When KI is measured, the unit cell is a = 7.06 Å.
When Be3Al2Si6O18 (P6/mcc, beryl, 298 K) is measured, the unit cell is a = 9.215 Å, c = 9.192 Å.
When Mn3Si (Im-3m, bcc) is measured, the unit cell is a = 2.86 Å.
Researchers measured AgSbSe2 (298 K) and found that its unit cell is a = 5.786 Å.
Researchers measured AuSn2 (orthorhombic) and found that its unit cell is a = 6.909 Å, b = 7.037 Å, c = 11.789 Å.
When NaEuF4 (P-6, hexagonal, low-temperature) is measured, the unit cell is a = 6.044 Å, c = 3.613 Å.
When CuPt37Zn62 (powder, orthorhombic) is measured, the unit cell is a = 41.095 Å, b = 6.969 Å, c = 2.775 Å.
When Nd0.6Sr0.4Co0.6Fe0.4O3 (powder, orthorhombic GdFeO3-type perovskite, oxygen content 3-delta) is measured, the unit cell is a = 5.397 Å, b = 5.439 Å, c = 7.635 Å.
Researchers measured Bi3NbO7 (Fm-3m, cubic) and found that its unit cell is a = 5.479 Å.
When V0.25Fe0.75Ge4 (powder, pseudo-tetragonal, β-NiHg4-related, synthesized at 6 GPa, quenched, 298 K) is measured, the unit cell is a = 11.032 Å, b = 10.825 Å, c = 5.513 Å.
When RbNiF3 (cubic, 298 K) is measured, the unit cell is a = 8.2 Å.
Researchers measured TlSe (tetragonal) and found that its unit cell is a = 8.02 Å, c = 7 Å.
Researchers measured Gd (hcp) and found that its unit cell is a = 3.634 Å, c = 5.781 Å.
Researchers measured CeNi3 (D0_21) and found that its unit cell is a = 4.945 Å, c = 16.48 Å.
Researchers measured PtSi (oP8) and found that its unit cell is a = 5.93 Å.
When EuCo2Ga8 (CeFe2Al8 type) is measured, the unit cell is a = 12.378 Å, b = 14.41 Å, c = 4.047 Å.